Laboratory data

## K (standard enthalpy of sublimation, not 0 K)
Experimental results
cohesive energy: 90 kJ/mol

## Re (P63/mmc, hcp, standard enthalpy of atomisation at 298 K, 298 K)
Experimental results
cohesive energy: 775.7 kJ/mol

## KCl (enthalpy of atomisation at 298.15 K, 298.15 K)
Experimental results
cohesive energy: 647.67 kJ/mol

## Hf (enthalpy of formation of gas at 298 K, 298.15 K)
Experimental results
cohesive energy: 619.2 kJ/mol

## SnO2 (enthalpy of atomisation at 298.15 K, 298.15 K)
Experimental results
cohesive energy: 1381.1 kJ/mol

## Na (atomization enthalpy of standard state, 298 K)
Experimental results
cohesive energy: 108.1 kJ/mol

## Ga (heat of sublimation)
Experimental results
cohesive energy: 277 kJ/mol

## Ag (standard enthalpy of atomization)
Experimental results
cohesive energy: 284 kJ/mol